In the laboratory, CaAl2Si4O12(H2O)6 (R-3m, at 589 nm, chabazite, natural mineral sample, along c) shows a refractive index of 1.483.
In the laboratory, CaAl2Si4O12(H2O)4 (at 589 nm, leonhardite, greatest principal value) shows a refractive index of 1.516.
In the laboratory, BaF2 (mid-IR window material, rounded value) shows a refractive index of 1.45.
In the laboratory, NaNO3 (at 589 nm, soda niter, along c) shows a refractive index of 1.336.
In the laboratory, FeZr(PO4)2(H2O)4 (at 589 nm, least principal value) shows a refractive index of 1.646.
According to lab measurements, AgI (at 1318 nm, in the basal plane) has a refractive index of 2.104.
According to lab measurements, Pd2Si (at 12398 nm, hexagonal, along c) has a refractive index of 8.475.
According to lab measurements, Na0.6Ca0.4Al1.4Si2.6O8 (at 589 nm, low-temperature plagioclase (andesine), least principal value) has a refractive index of 1.549.